compound & method & Debye temperature [K] \\
\hline
Al70.5Pd21Re8.5 (icosahedral quasicrystal) & experiment & 425 \\